Experimental results

Experiments find that Al (occupied conduction band, bottom to Fermi level) has a valence band width of 10.6 eV.
Experiment gives InSb (F-43m, zincblende, bottom edge of valence-band spectrum, uncorrected for broadening) a valence band width of 11.2 eV.
Experiments find that Mo48Ru32B20 (amorphous, full width at half maximum, not total width) has a valence band width of 5.4 eV.
Experiment gives KCl a valence band width of 2.7 eV.